Experimental results

Experiments find that UAsTe (I4/mmm) has a unit cell of a = 4.148 Å, c = 17.254 Å.
Experiments find that Lu2Ru2O7 (Fd-3m, pyrochlore) has a unit cell of a = 10.103 Å.
Experiments find that Pd3Pb2Te2 (pašavaite, orthorhombic) has a unit cell of a = 8.599 Å, b = 5.938 Å, c = 6.317 Å.
Experiments find that WB (tetragonal) has a unit cell of a = 3.115 Å, c = 16.92 Å.
Experiment gives Mg6Fe2(OH)16CO3(H2O)4 (sjogrenite, hexagonal, cell with a doubled relative to observed cell) a unit cell of a = 6.2 Å, c = 15.57 Å.
Experiment gives PrN (Fm-3m, rock salt) a unit cell of a = 5.15 Å.
Experiments find that Al0.941Zn0.059 (298 K) has a unit cell of a = 4.045 Å.
Experiments find that Li (Im-3m, bcc, 78 K) has a unit cell of a = 3.49 Å.
Experiment gives Mg2SiO4 (forsterite) a unit cell of a = 4.753 Å, b = 10.19 Å, c = 5.978 Å.
Experiment gives CeNiGe2 (CeNiSi2 type) a unit cell of a = 4.244 Å, b = 16.647 Å, c = 4.199 Å.
Experiment gives Ba (Im-3m, bcc, 293 K) a unit cell of a = 5.014 Å.
Experiment gives Na5YZrSi6O18(H2O)6 (R32, sazykinaite-(Y)) a unit cell of a = 10.82 Å, c = 15.81 Å.